Al2SiO5 (fibrolite (sillimanite)) | experimental | density 3.25 g/cm³
ZnSO4(H2O)6 (288 K) | experimental | density 2.072 g/cm³
GeS2 (amorphous) | experimental | density 2.69 g/cm³
Sm (hexagonal) | experimental | density 7.5 g/cm³
Li2SO4(H2O) (monoclinic, 298 K) | experimental | density 2.06 g/cm³
ScB12 (experimental density) | experimental | density 2.883 g/cm³
Be (initial density of shock-compression samples) | experimental | density 1.85 g/cm³
CaO (Fm-3m, rock salt) | experimental | density 3.335 g/cm³
CsPbBi3Se6 (β, hexagonal, calculated from X-ray cell, 173 K) | experimental | density 6.169 g/cm³
KAlSi3O8 (orthoclase) | experimental | density 2.6 g/cm³
CsTi(SO4)2(H2O)12 (alum) | experimental | density 2.019 g/cm³
GdVO4 (I41/amd, zircon, Nd-doped) | experimental | density 5.47 g/cm³